Laboratory data

| formula | Young's modulus [GPa], measured |
|---|---|
| Zr60Al20Ni20 (amorphous, bulk metallic glass) | 78.2 |
| Sm (polycrystal, 300 K) | 49.8 |
| Pt0.826Rh0.174 (10 wt% Rh, 1073 K) | 179.2 |
| Al2O3 (ceramic, typical technical ceramic) | 345 |
| Al2O3 (ceramic, 99.9% pure, 298 K) | 380 |
| Mo (293 K) | 313.81 |
| HfC (reference value at or below room temperature) | 410 |
| Tl (hexagonal) | 8.1 |
| BN (ceramic, hot-pressed, parallel orientation, 1273 K) | 11.4 |
| Au (fcc) | 81 |
| Al2O3 (polycrystal) | 339 |
| Al2O3 (ceramic, about 5% porosity) | 365 |
| Al2O3 (polycrystal, commercial fibre, density 3.88 g/cm3) | 373 |
| AlN (298 K) | 343.72 |
| Ag (polycrystal, as-cast, 99.2% dense) | 82.6 |
| Lu (hcp) | 68.5 |